Na2Ca4Al10Si26O72(H2O)34 (stilbite) | experimental | unit cell a = 13.63 Å, b = 18.17 Å, c = 11.31 Å
CaIn0.5Ta0.5O3 (monoclinic perovskite) | experimental | unit cell a = 3.97 Å, b = 3.96 Å, c = 3.97 Å
Ni (γ, cF4) | experimental | unit cell a = 3.52 Å
ZnAl2Te4 (298 K) | experimental | unit cell a = 5.9 Å, c = 12.05 Å
ZrV2 (P63/mmc, C14) | experimental | unit cell a = 5.29 Å, c = 8.66 Å
Am2S3 (I-43d, Th3P4 type) | experimental | unit cell a = 8.45 Å
InMo6S8 (R-3, rhombohedral, hexagonal axes) | experimental | unit cell a = 9.46 Å, c = 10.68 Å
Al3.829Fe0.264Ti0.083Si1.824O9.912 (mullite, mullite phase in sintered ceramic) | experimental | unit cell a = 7.56 Å, b = 7.71 Å, c = 2.89 Å
SrDy2S4 (I-43d, Th3P4 type, high-temperature modification) | experimental | unit cell a = 8.49 Å
TlBiS2 (R-3m, rhombohedral) | experimental | unit cell a = 4.15 Å
Y2SiO5 | experimental | unit cell a = 10.41 Å
BaNi0.33Ta0.67O3 (perovskite, pseudocubic one-formula cell) | experimental | unit cell a = 4.08 Å
Fe (Im-3m, polycrystal, α, minor phase in melt-spun NdFe11Ti alloy) | experimental | unit cell a = 2.88 Å
Am2O3 (cubic) | experimental | unit cell a = 11.03 Å
PbAs2S4 (skleroklas, orthorhombic pseudocell, Z = 4) | experimental | unit cell a = 19.62 Å, b = 7.89 Å, c = 4.19 Å
SiC (α, 17-layer) | experimental | unit cell a = 3.07 Å
Cu6MoSnS8 (hemusite, cubic) | experimental | unit cell a = 10.81 Å
CeAu0.35Ga3.65 (I4/mmm, Al4Ba type) | experimental | unit cell a = 4.36 Å, c = 10.28 Å
CaAl2Si4O12(H2O)6 (chabazite) | experimental | unit cell a = 13.78 Å, c = 14.97 Å
NaHo9(SiO4)6O2 (P63/m, powder, apatite) | experimental | unit cell a = 9.34 Å, c = 6.76 Å
Sc2Tb3S7 (monoclinic Y5S7 type) | experimental | unit cell a = 12.37 Å, b = 3.72 Å, c = 11.31 Å
MnFeGaO4 (Fd-3m, spinel) | experimental | unit cell a = 8.49 Å
Ca8MgY(PO4)7 (R3c, powder, whitlockite-related, Eu-doped sample, hexagonal axes) | experimental | unit cell a = 10.33 Å, c = 36.95 Å
MnO (rock-salt) | experimental | unit cell a = 4.44 Å